Fe0.585Cr0.415 (for Fe, 1273 to 1473 K) | lab-measured | activation energy of diffusion 63.3 kcal/mol
W (chemical diffusion, 1-25 torr N2, for N, 1273 to 2073 K) | lab-measured | activation energy of diffusion 35.9 kcal/mol
Mg (P63/mmc, hcp, for Mg, along c, 740 to 908 K) | lab-measured | activation energy of diffusion 32.2 kcal/mol
Ni (Fm-3m, fcc, 0.7-3.7 at.% Al, for Al, 1423 to 1523 K) | lab-measured | activation energy of diffusion 64 kcal/mol
Fe0.9948Ni0.0052 (polycrystal, γ, for Ni) | lab-measured | activation energy of diffusion 69.33 kcal/mol
Ti0.95Fe0.05 (Im-3m, bcc, 5.8 wt% Fe, for Fe, 1119 to 1537 K) | lab-measured | activation energy of diffusion 39.6 kcal/mol
UO2 (ceramic, sintered, annealed in H2, apparent, for Xe, 1073 to 1873 K) | lab-measured | activation energy of diffusion 70 kcal/mol
Ti (polycrystal, β, higher-energy term of two, for Ni, 1198 to 1873 K) | lab-measured | activation energy of diffusion 52.5 kcal/mol
Ti0.85Fe0.15 (for Fe, 1123 to 1373 K) | lab-measured | activation energy of diffusion 58.1 kcal/mol
Cu2S (high-temperature chalcocite, for Cu, 623 to 823 K) | lab-measured | activation energy of diffusion 7.3 kcal/mol